Nb6Sn5 by measurement -> superconducting temperature 2.07 K
Li0.9Mo6O17 (approximate) by measurement -> superconducting temperature 2 K
La1.7Yb0.1Sr0.2CuO4 (onset, oxygen content 4-y) by measurement -> superconducting temperature 40 K
YBa2Cu3O7 (film, 123, zero resistance) by measurement -> superconducting temperature 93 K
Au2Bi by measurement -> superconducting temperature 1.95 K
Nb3Ge (Pm-3n, A15, record high value) by measurement -> superconducting temperature 23 K
BaPb0.75Bi0.25O3 (perovskite-type) by measurement -> superconducting temperature 13.4 K
(Gd0.667Ce0.333)4(La0.334Ba0.333Sr0.333)4Cu6O18.8 (ceramic, 446 phase, tetragonal, zero resistance, annealed in 200 atm oxygen partial pressure) by measurement -> superconducting temperature 39 K
Tl2Ba2Ca2Cu3O10 (2223, oxygen content nominal) by measurement -> superconducting temperature 128 K
Tl2Ba2CuO6 (Tl-2201, excess oxygen near zero) by measurement -> superconducting temperature 93 K
NbPS (orthorhombic) by measurement -> superconducting temperature 12.5 K
Ca5C60 (Pa-3, sc) by measurement -> superconducting temperature 8.4 K
SrTiO3 (reduced (oxygen-deficient), n-type doped) by measurement -> superconducting temperature 0.28 K
La1.8Ba0.2Cu0.975Li0.025O4 (onset, oxygen content 4-y) by measurement -> superconducting temperature 19 K
BaBi0.25Pb0.75O3 by measurement -> superconducting temperature 11 K
Tl2Ba2CaCu2O8 (Tl-2212) by measurement -> superconducting temperature 98 K